Task: give the experimental result for Ba0.65K0.35BiO3 (onset).
Answer: superconducting temperature 32 K

Task: give the experimental result for AlTh2 (I4/mcm, C16).
Answer: superconducting temperature 0.09 K

Task: give the experimental result for Tl2Ca2Ba2Cu3O10 (2223, onset, as-grown flux crystal, slow-cooled).
Answer: superconducting temperature 118 K

Q: What superconducting temperature has been measured for Am (β)?
A: 1 K.

Q: What superconducting temperature has been measured for Ga (orthorhombic)?
A: 1.091 K.

Q: What superconducting temperature has been measured for LaFeAsO0.93F0.07 (resistive midpoint)?
A: 24 K.

Task: give the experimental result for K2.9Ba4.9Si46 (powder, Si46 clathrate).
Answer: superconducting temperature 3.2 K

Q: What superconducting temperature has been measured for Zr (α)?
A: 0.7 K.